Reported measurements

Measurements on Ti5Rh3Nb2 (Pm-3m, CsCl type) yield a unit cell of a = 3.136 Å.
By experiment, one obtains for C (P63/mmc, graphite, 298 K) a unit cell of a = 2.47 Å, c = 6.72 Å.
By experiment, one obtains for Ca2Pb (PbCl2 type) a unit cell of a = 9.647 Å, b = 8.072 Å, c = 5.1 Å.
Measurements on MnS (α) yield a unit cell of a = 5.226 Å.
By experiment, one obtains for CsMnF4 (P4/n, tetragonal, 298 K) a unit cell of a = 7.944 Å.
Measurements on SnS2 (P-3m1, CdI2 type) yield a unit cell of a = 3.648 Å, c = 5.899 Å.
Measurements on YBa2Cu3O7 (film, epitaxial (001) MOCVD film on LaAlO3, oxygen annealed) yield a unit cell of c = 11.69 Å.
By experiment, one obtains for EuFeO3 (orthorhombic) a unit cell of b = 5.598 Å.